Experimental results

Measurements on PbTe (film, 1.7e+17 carriers per cm³, p-type, epitaxial on BaF2, As-implanted and annealed, 300 K) yield a hole mobility of 890 cm²/(V s).

Measurements on AlAs (relatively pure samples, Hall, 300 K) yield a hole mobility of 105 cm²/(V s).

Measurements on SiC (F-43m, 3C, doping about 1e16 cm-3) yield a hole mobility of 40 cm²/(V s).

By experiment, one obtains for GaAs (300 K) a hole mobility of 320 cm²/(V s).

Measurements on Cd (from Hall constant and resistivity, Hall) yield a hole mobility of 8 cm²/(V s).

Measurements on Sb2Te3 (R-3m, film, 2.5e+19 carriers per cm³, p-type, 28 nm thick epitaxial film, in the basal plane, Hall, 298 K) yield a hole mobility of 107 cm²/(V s).

Measurements on Ge (diamond, 300 K) yield a hole mobility of 2000 cm²/(V s).

Measurements on Mg2Si0.3Sn0.7 (3e+20 carriers per cm³, p-type, Ga-doped, nominal Mg excess (Mg2.1)) yield a hole mobility of 20 cm²/(V s).

By experiment, one obtains for AlSb (purest available material, drift, 300 K) a hole mobility of 400 cm²/(V s).

Measurements on CuGaSe2 (film, 1.6e+21 carriers per cm³, single source evaporated, degenerate p-type, Hall) yield a hole mobility of 0.35 cm²/(V s).

Measurements on ZnGeP2 (I-42d, 1.4e+16 carriers per cm³, chalcopyrite, In-doped, p-type, Hall, 300 K) yield a hole mobility of 0.13 cm²/(V s).

Measurements on ZnO (film, 4e+18 carriers per cm³, p-type, As-doped) yield a hole mobility of 4 cm²/(V s).

Measurements on Si (1.4e+16 carriers per cm³, p-type, 0.92 ohm cm, from Drude damping rate and known effective mass) yield a hole mobility of 500 cm²/(V s).

By experiment, one obtains for GaSb (typical value, depends on purity, 298 K) a hole mobility of 650 cm²/(V s).

By experiment, one obtains for Ge (weak doping limit, 300 K) a hole mobility of 1900 cm²/(V s).

By experiment, one obtains for AlN (P63mc, wurtzite, 300 K) a hole mobility of 14 cm²/(V s).

Measurements on CsSnI3 (1e+17 carriers per cm³, γ) yield a hole mobility of 585 cm²/(V s).

Measurements on GaAs (relatively pure, 300 K) yield a hole mobility of 400 cm²/(V s).

By experiment, one obtains for CuCrO2 (film, p-type, combustion-processed at 180 C) a hole mobility of 0.23 cm²/(V s).

By experiment, one obtains for Hg0.7Cd0.3Te (film, 1.5e+17 carriers per cm³, p-type, as-grown epilayer, Hall, 77 K) a hole mobility of 114 cm²/(V s).

By experiment, one obtains for ZnGeAs2 (I-42d, chalcopyrite) a hole mobility of 23 cm²/(V s).

By experiment, one obtains for GaAs (near-intrinsic impurity level, 300 K) a hole mobility of 400 cm²/(V s).

By experiment, one obtains for CuFeO2 (delafossite, p-type) a hole mobility of 0.2 cm²/(V s).

Measurements on GaAs (F-43m, zinc blende, intrinsic or lightly doped, 300 K) yield a hole mobility of 400 cm²/(V s).

Measurements on Si (6.1e+15 carriers per cm³, majority carriers, p-type Czochralski, compensated with B and P) yield a hole mobility of 272 cm²/(V s).

Measurements on BaCuTeF (P4/nmm, film, 1e+20 carriers per cm³, epitaxial film, 298 K) yield a hole mobility of 6 cm²/(V s).

Measurements on GaSb (298 K) yield a hole mobility of 650 cm²/(V s).

Measurements on GaAs (pure material, 300 K) yield a hole mobility of 400 cm²/(V s).

Measurements on PbTe (maximum value, Hall, 77 K) yield a hole mobility of 21600 cm²/(V s).

By experiment, one obtains for InP (300 K) a hole mobility of 100 cm²/(V s).

Measurements on Si (Fd-3m, diamond, 300 K) yield a hole mobility of 400 cm²/(V s).

By experiment, one obtains for C (Fd-3m, diamond, synthetic, boron-doped, NA-ND 5.5e17 cm-3, 300 K) a hole mobility of 290 cm²/(V s).